Reported measurements

WC0.445 (P-31m, ε-W2C, trigonal, composition from chemical analysis) | measured | unit cell a = 5.185 Å, c = 4.723 Å